Measured properties

formula	refractive index (experimental)
CdSe	2.75
Y2O3 (film, sol-gel coating)	1.82
Ca2SiO4 (at 589 nm, form I, monoclinic, least principal value)	1.717
ZnGeP2 (in the basal plane)	3.11
CoSO4(H2O)4 (P21/c, at 589 nm, aplowite, greatest principal value)	1.536
Mg3B7O13Cl (at 589 nm, boracite, orthorhombic)	1.662
K2(UO2)(SO4)2(H2O)2 (at 589 nm, greatest principal value)	1.5705
Al2(PO4)F2(OH)(H2O)7 (Fddd, at 589 nm, fluellite, natural, Pleystein, greatest principal value)	1.506
K2TaF7 (at 589 nm, greatest principal value)	1.418
La0.64Ce1.02Pr0.09Nd0.25(CO3)3(H2O)4 (P21212, at 589 nm, calkinsite, natural mineral, least principal value)	1.569
Ti (at 600 nm)	1.82
SiO2 (amorphous, film, CVD from SiH4 + O2 at 450 C, contains H)	1.44